Experimental results

Hg (solid, residual resistivity subtracted, 150 K) by measurement -> resistivity 13.3 μΩ cm
Pt (ideally pure, 80 K) by measurement -> resistivity 1.91 μΩ cm